Reported measurements

Q: What bond length has been measured for Ca2Cu(OH)4(B(OH)4)2 (P-1, henmilite, shorter of two Cu-O distances, for Cu-O)?
A: 1.939 Å.

Task: give the experimental result for SiC (F-43m, powder, zincblende (B3), for Si-C).
Answer: bond length 1.888 Å

Q: What bond length has been measured for Rb2BeF4 (γ, 6-coordinate Rb site, mean, for Rb-F)?
A: 2.97 Å.

Q: What bond length has been measured for YBa2Cu4O8 (Cmmm, Y-124, Ba-O4 site pair, for Ba-O)?
A: 2.98 Å.

Task: give the experimental result for Ca1.05Mg0.27Fe0.63Mn0.05(CO3)2 (R-3, ankerite, for C-O).
Answer: bond length 1.284 Å

Q: What bond length has been measured for SrI2 (SrI2 type, mean over 7 neighbours, for Sr-I)?
A: 3.35 Å.

Task: give the experimental result for TiO2 (P42/mnm, rutile, longer Ti-O bond, for Ti-O).
Answer: bond length 1.98 Å

Task: give the experimental result for XeO3 (P212121, longest of three distinct Xe-O bonds, for Xe-O).
Answer: bond length 1.77 Å

Task: give the experimental result for Co(NH3)5(N3)(N3)2 (mean metal-ammonia distance, for Co-N).
Answer: bond length 1.966 Å

Task: give the experimental result for Pd78Si22 (amorphous, glass, 22.1 at% Si, for Pd-Pd).
Answer: bond length 2.81 Å

Task: give the experimental result for Cu1.8Mo6S8 (rhombohedral, Cu pair on site 1, for Cu-Cu).
Answer: bond length 2.52 Å

Q: What bond length has been measured for AlSc2 (P63/mmc, powder, Ni2In type, for Al-Sc)?
A: 2.82 Å.